Laboratory data

As measured, SiO2 (P42/mnm, stishovite, to CaCl2-type, approximate) is found to have a transition pressure of 50 GPa.

P (to simple cubic, 300 K) was studied experimentally, and its transition pressure equals 10 GPa.

P (rhombohedral, A7, to metallic six-coordinate cubic phase) was studied experimentally, and its transition pressure equals 10 GPa.

NdZn (Pm-3m, CsCl type, to oP4-AuCd type, 298 K) was studied experimentally, and its transition pressure equals 4.2 GPa.

As measured, GaAs (F-43m, zincblende, to orthorhombic structure, approximate, 300 K) is found to have a transition pressure of 17 GPa.

PbS (Fm-3m, NaCl type, to CsCl type (coordination 6 to 8)) was studied experimentally, and its transition pressure equals 22 GPa.

BiMnO3 (P21/c, monoclinic P2_1/c, to orthorhombic Pnma, 298 K) was studied experimentally, and its transition pressure equals 8.5 GPa.

Fe (α, to epsilon-Fe, shock compression) was studied experimentally, and its transition pressure equals 13 GPa.